Experimental results

[measured] Cs (5p3/2, for Cs): core-level binding energy = 12.1 eV
[measured] Cu2O (2p3/2, for Cu): core-level binding energy = 932.5 eV
[measured] Ni(OH)2 (α, 2p3/2, for Ni): core-level binding energy = 855.5 eV
[measured] Li2CO3 (film, 1s, component of mixed surface layer on Li, LiAsF6 electrolyte, for C): core-level binding energy = 288.3 eV
[measured] Ta (4p3/2, for Ta): core-level binding energy = 403 eV
[measured] Tl (5p3/2, for Tl): core-level binding energy = 73.5 eV
[measured] Y (4s, for Y): core-level binding energy = 43.8 eV
[measured] Pb0.98Ga0.02Te (2p1/2, Ga+ component, for Ga): core-level binding energy = 1145.7 eV
[measured] Si (1s, for Si): core-level binding energy = 1839 eV
[measured] CoO (film, 1s, ultrathin interface layer, C 1s at 284.6 eV, for O): core-level binding energy = 529.5 eV
[measured] Sb (3d5/2, C 1s at 284.5 eV, for Sb): core-level binding energy = 528.3 eV
[measured] Fe2(SO4)3 (S 2p, referenced to C 1s = 285.0 eV, for S): core-level binding energy = 169.3 eV